{"formula": "CrI3", "source": "lab-measured", "cohesive energy [eV per atom]": 2.39}